Laboratory data

## LuFe2
Lab-measured results
saturation moment per atom: 0.99 μB